| compound | unit cell, lab-measured |
|---|---|
| PtI2 (α, cubic) | a = 11.09 Å |
| Ag2Te (Im-3m, high-temperature bcc, 1123 K) | a = 5.329 Å |